By experiment, one obtains for Ti0.975Cr0.025 (α^m (martensite), as-cast) a superconducting temperature of 3.5 K.
Measurements on Bi2Sr2Ca2Cu3O10 (2223, expected for fully oxygenated phase) yield a superconducting temperature of 110 K.